Experimental results

In the laboratory, CsNO3 (298 K) shows a standard entropy of 155.2 J/(mol K).
According to lab measurements, NaAlO2 (298 K) has a standard entropy of 70.7 J/(mol K).
According to lab measurements, Mo (298 K) has a standard entropy of 28.7 J/(mol K).
In the laboratory, MnAs (kaneite, 298.15 K) shows a standard entropy of 60 J/(mol K).
In the laboratory, PbSO4 (Pnma, anglesite, 298.15 K) shows a standard entropy of 148.5 J/(mol K).
In the laboratory, Nd2O3 (hexagonal, 298 K) shows a standard entropy of 158.57 J/(mol K).
According to lab measurements, Mn (298 K) has a standard entropy of 31.75 J/(mol K).
In the laboratory, AlO(OH) (diaspore, 298 K) shows a standard entropy of 35.34 J/(mol K).
In the laboratory, CaCrO4 (tetragonal) shows a standard entropy of 134 J/(mol K).
In the laboratory, K3Fe(CN)6 (orthorhombic) shows a standard entropy of 420 J/(mol K).
According to lab measurements, KAl(SO4)2 (298 K) has a standard entropy of 205 J/(mol K).
In the laboratory, C (P63/mmc, graphite, 298 K) shows a standard entropy of 5.69 J/(mol K).